Q: What melting point has been measured for Pt2Ge?
A: 1073 K.

Q: What melting point has been measured for Yb (bcc)?
A: 1097 K.